- SbCl3: static permittivity (lab-measured) 5.3
- S (freshly cast, at 400 MHz): static permittivity (lab-measured) 3.95
- KTiOAsO4 (at 100 kHz, along c): static permittivity (lab-measured) 26
- Ge (labelled high frequency): static permittivity (lab-measured) 16
- ZnO (hexagonal 6 mm, along a, 298 K): static permittivity (lab-measured) 9.2
- BeO (ceramic, at 1 MHz, 99.5% pure, about 95% dense): static permittivity (lab-measured) 6.5
- Y3Fe5O12 (garnet, commercial microwave garnet): static permittivity (lab-measured) 15
- Ba0.9Sr0.1TiO3 (ceramic, tetragonal, 298 K): static permittivity (lab-measured) 750
- BaTiO3 (ceramic, 300 K): static permittivity (lab-measured) 4100
- Ba4Nd9.33Ti18O54 (pseudo-tungsten-bronze, at microwave frequency): static permittivity (lab-measured) 82.5
- Al2O3 (amorphous, film, ALD film from TMA, leakage-free): static permittivity (lab-measured) 7
- ZnO (P63mc, wurtzite, in the basal plane): static permittivity (lab-measured) 8.15
- CdTe (effective value for photorefractive grating): static permittivity (lab-measured) 9.4
- Sr2EuNbO6 (ceramic, microwave): static permittivity (lab-measured) 35
- CaO (ceramic, at 1 MHz): static permittivity (lab-measured) 11.8
- RbH2PO4 (clamped, along c): static permittivity (lab-measured) 26.5
- Ba3CoNb2O9 (ceramic, at microwave frequency): static permittivity (lab-measured) 32
- BiFeO3 (film, undoped film): static permittivity (lab-measured) 24.9
- Ba(Zn0.3Nb0.6Zr0.1)O3 (ceramic, microwave frequency): static permittivity (lab-measured) 38
- ZnTiO3 (R-3, ceramic, ilmenite, microwave, about 10 GHz): static permittivity (lab-measured) 19
- CaF2 (at 100 kHz): static permittivity (lab-measured) 6.8
- BeO (ceramic, substrate ceramic, at 1 MHz): static permittivity (lab-measured) 6.5
- SrBi2Ta2O9 (film, layered perovskite, at 1 MHz, zero bias, polycrystalline 230 nm sol-gel film on Pt, 298 K): static permittivity (lab-measured) 205
- LaAlO3 (at 7.34 GHz, 300 K): static permittivity (lab-measured) 22.6
- Ba0.917Ca0.083TiO3 (ceramic, poled ceramic, free (constant stress), along poling axis, along c): static permittivity (lab-measured) 1200
- PbTi0.441Zr0.539Cd0.01W0.01O3 (ceramic, poled, along poling axis, constant stress): static permittivity (lab-measured) 670
- CaO (at 2 MHz, 283 K): static permittivity (lab-measured) 11.8
- Pb(Mg0.3333Nb0.6667)0.375Zr0.255Ti0.37O3 (ceramic, poled ceramic, constant stress, along poling axis, along c): static permittivity (lab-measured) 2137
- BaSO4 (orthorhombic, along a): static permittivity (lab-measured) 7.6
- (K0.5Na0.5NbO3)0.995(CaTiO3)0.005 (ceramic, at 10 kHz, 97.8% dense): static permittivity (lab-measured) 411
- Pr2O3 (film, high-k gate dielectric, electron-beam evaporated): static permittivity (lab-measured) 30
- PbZr0.25Ti0.75O3 (film, sol-gel film, at 33 Hz, 298 K): static permittivity (lab-measured) 350